Values from experiment

formula, source, magnetic order
"Cs3C60 (fcc, ambient pressure)", measured, antiferromagnetic